Experimental results

Q: What Knoop hardness has been measured for C (Fd-3m, (111) face, diamond, along [110])?
A: 9000 kgf/mm².

Q: What Knoop hardness has been measured for TiN?
A: 2000 kgf/mm².

Q: What Knoop hardness has been measured for SiC (ceramic, 2 kg load, density 3.13 g/cm3)?
A: 1924 kgf/mm².

Task: give the experimental result for Al2O3 (ceramic, approximate value).
Answer: Knoop hardness 1500 kgf/mm²